## BaCo2Fe16O27 (W-type hexagonal ferrite, 293 K)
Experimental results
saturation magnetisation: 0.427 T

## BiFe0.9Co0.1O3 (film, thin film, fields up to 10 kOe, 298 K)
Experimental results
saturation magnetisation: 0.06137 T

## Ni0.4Mg0.6Fe2O4 (Fd-3m, ceramic, spinel, slowly cooled (annealed), extrapolated to 0 K, 0 K)
Experimental results
saturation magnetisation: 0.1952 T

## Dy (extrapolated to 0 K, 0 K)
Experimental results
saturation magnetisation: 3.669 T

## Co65.7Fe4.3Si17B13 (amorphous)
Experimental results
saturation magnetisation: 0.53 T

## Fe0.717Al0.283
Experimental results
saturation magnetisation: 0.64 T

## Sm1.2Lu1.8Fe5O12 (Ia-3d, film, garnet)
Experimental results
saturation magnetisation: 0.175 T

## Ni3Mn (293 K)
Experimental results
saturation magnetisation: 0.9 T

## Fe2O3 (hematite (α), weak parasitic ferromagnetism, approximate)
Experimental results
saturation magnetisation: 0.00276 T

## Fe2O3 (γ (maghemite))
Experimental results
saturation magnetisation: 0.547 T

## Co (saturation induction)
Experimental results
saturation magnetisation: 1.8 T

## Eu2ErGa0.66Fe4.34O12
Experimental results
saturation magnetisation: 0.0244 T